Experimental results

- Au (intrinsic fault, indirect from stress-strain curve): stacking-fault energy (experimental) 0.033 J/m²
- ZnO (P63mc, (0001) face, wurtzite, basal-plane fault): stacking-fault energy (experimental) 0.1 J/m²
- Ag0.92Sn0.08 (intrinsic fault, 298 K): stacking-fault energy (experimental) 0.005 J/m²
- Si (Fd-3m, diamond): stacking-fault energy (experimental) 0.055 J/m²
- Cu0.9Al0.1 (fcc): stacking-fault energy (experimental) 0.012 J/m²
- Ni3Al (Pm-3m, L1_2, superlattice intrinsic stacking fault (SISF)): stacking-fault energy (experimental) 0.01 J/m²
- Cr26Mn20Fe20Co20Ni14 (polycrystal, fcc): stacking-fault energy (experimental) 0.0176 J/m²
- Ge (screw dislocation nodes, twisted at 700 C, no further anneal): stacking-fault energy (experimental) 0.066 J/m²
- Ag0.99In0.01 (intrinsic fault, 298 K): stacking-fault energy (experimental) 0.021 J/m²
- Pd (intrinsic): stacking-fault energy (experimental) 0.18 J/m²
- C ((0001) face, graphite, basal plane, anisotropic elasticity analysis): stacking-fault energy (experimental) 0.00058 J/m²
- Co (P63/mmc, hcp, basal I1 fault): stacking-fault energy (experimental) 0.016 J/m²